Reported measurements

composition	size of the conduction band offset (experimental) [eV]
AlN (with GaN, AlN's edge is higher)	1.8
CdS (film, chemical-bath CdS on co-evaporated CIGS, Cu-poor interface, band bending corrected, with CuIn0.8Ga0.2Se2, CdS's edge is higher)	0.3